Values from experiment

compound & method & formation enthalpy [kJ/mol] \\
\hline
CrCl3 (298 K) & experiment & -556.5 \\
CaF2 (Fm-3m, fluorite, 298 K) & experiment & -1214 \\